{"formula": "Fe (80 K)", "source": "experimental", "thermal conductivity [W/(m K)]": 175}
{"formula": "Al2O3 (ceramic, 99% alumina)", "source": "experimental", "thermal conductivity [W/(m K)]": 25}
{"formula": "Eu0.1Co4Sb12 (4.9e+20 carriers per cm³, filled skutterudite, nominal filling, 7.9% void occupancy found)", "source": "experimental", "thermal conductivity [W/(m K)]": 4.44}
{"formula": "Si3N4 (ceramic, hot pressed, 1473 K)", "source": "experimental", "thermal conductivity [W/(m K)]": 14}
{"formula": "Cu (373 K)", "source": "experimental", "thermal conductivity [W/(m K)]": 392}
{"formula": "UO2.02 (7.3% porosity, 670 K)", "source": "experimental", "thermal conductivity [W/(m K)]": 4.05}
{"formula": "BeO (ceramic, sintered, 0% porosity, 1000 K)", "source": "experimental", "thermal conductivity [W/(m K)]": 48}
{"formula": "Al6Si2O13 (ceramic, mullite)", "source": "experimental", "thermal conductivity [W/(m K)]": 6.28}
{"formula": "Be2C (ceramic, pressed and sintered, in argon, density 2.2 g/cm3, 900 K)", "source": "experimental", "thermal conductivity [W/(m K)]": 18}
{"formula": "Ag (273 K)", "source": "experimental", "thermal conductivity [W/(m K)]": 418.3}
{"formula": "AlN (ceramic, 2% Y2O3 + 2% Li2O + 3% CaO sintering aid, sintered 5 GPa 1600 C)", "source": "experimental", "thermal conductivity [W/(m K)]": 119.8}
{"formula": "Al2O3 (R-3c, α (sapphire), approximate value)", "source": "experimental", "thermal conductivity [W/(m K)]": 30}
{"formula": "MgTiO3 (ceramic, 1.7% porosity, 298 K)", "source": "experimental", "thermal conductivity [W/(m K)]": 6.7}
{"formula": "CaF2 (cubic)", "source": "experimental", "thermal conductivity [W/(m K)]": 10}
{"formula": "Al2O3 (298 K)", "source": "experimental", "thermal conductivity [W/(m K)]": 44.5}
{"formula": "SiC (ceramic, dense, 1273 K)", "source": "experimental", "thermal conductivity [W/(m K)]": 21}
{"formula": "Au (273 K)", "source": "experimental", "thermal conductivity [W/(m K)]": 331}
{"formula": "Pr (293 K)", "source": "experimental", "thermal conductivity [W/(m K)]": 11.729}
{"formula": "ThO2 (polycrystal, hot pressed, 311 K)", "source": "experimental", "thermal conductivity [W/(m K)]": 17}
{"formula": "Al2SiO5 (ceramic, sillimanite, 1573 K)", "source": "experimental", "thermal conductivity [W/(m K)]": 2}
{"formula": "Al2O3 (99.9% pure, 298 K)", "source": "experimental", "thermal conductivity [W/(m K)]": 38.9}
{"formula": "C (monolayer, graphene, suspended, exfoliated, in the basal plane, 500 K)", "source": "experimental", "thermal conductivity [W/(m K)]": 710}
{"formula": "BeO (ceramic, typical substrate value)", "source": "experimental", "thermal conductivity [W/(m K)]": 250}
{"formula": "Al2O3 (ceramic, alumina)", "source": "experimental", "thermal conductivity [W/(m K)]": 25}
{"formula": "SiO2 (quartz, in the basal plane, 298 K)", "source": "experimental", "thermal conductivity [W/(m K)]": 6.7}
{"formula": "CaF2 (Fm-3m, fluorite, 422 K)", "source": "experimental", "thermal conductivity [W/(m K)]": 5.97}
{"formula": "AlN (ceramic, sintered with Y2O3 96 h at 1900 C, no grain boundary phase left, 0.04 wt% O, 293 K)", "source": "experimental", "thermal conductivity [W/(m K)]": 266}
{"formula": "SiO2 (α-quartz, along c, 500 K)", "source": "experimental", "thermal conductivity [W/(m K)]": 6}
{"formula": "Zn (273 to 373 K)", "source": "experimental", "thermal conductivity [W/(m K)]": 106}
{"formula": "Ba8Ga16Sn30 (I-43m, clathrate-VIII, 150 K)", "source": "experimental", "thermal conductivity [W/(m K)]": 1.1}
{"formula": "Al0.17Ga0.83N (film, cross-plane, 65 nm layer in multilayer on Si, reduced by size effect, 300 K)", "source": "experimental", "thermal conductivity [W/(m K)]": 9.7}
{"formula": "TiO0.83 (173 K)", "source": "experimental", "thermal conductivity [W/(m K)]": 4.6}